Task: give the experimental result for SnSe2 (P-3m1, trigonal).
Answer: band gap 0.97 eV

Q: What band gap has been measured for CdTe (0 K)?
A: 1.61 eV.

Q: What band gap has been measured for Na4Cu8Ge3S12(H2O)2 (cubic)?
A: 2.4 eV.

Task: give the experimental result for Sb2Te3 (300 K).
Answer: band gap 0.28 eV

Task: give the experimental result for CdTe (F-43m, sphalerite, direct, optical absorption and photo-emf, 300 K).
Answer: band gap 1.51 eV

Q: What band gap has been measured for AgCl (indirect)?
A: 3.29 eV.

Q: What band gap has been measured for AlP (zincblende, 0 K)?
A: 2.52 eV.

Q: What band gap has been measured for ZnO (P63mc, wurtzite, approximate value)?
A: 3.5 eV.

Task: give the experimental result for AlAs (F-43m, zincblende, indirect, X minimum, 300 K).
Answer: band gap 2.17 eV

Q: What band gap has been measured for GaSb (direct, 0 K)?
A: 0.86 eV.

Task: give the experimental result for CuFeO2 (delafosite, opto-electronic and electrical).
Answer: band gap 1.15 eV

Q: What band gap has been measured for CuInS2 (I-42d, film, chalcopyrite, Cu-rich film, Cu/In ratio 1.3)?
A: 1.48 eV.

Task: give the experimental result for Si0.22Ge0.78 (indirect, unstrained, 0 K).
Answer: band gap 0.92 eV

Task: give the experimental result for (CuIn)0.09Zn1.82S2 (powder, Pt-loaded photocatalyst).
Answer: band gap 2.3 eV

Task: give the experimental result for InAs (77 K).
Answer: band gap 0.4 eV

Q: What band gap has been measured for Ge38Sb8I8 (298 K)?
A: 1.16 eV.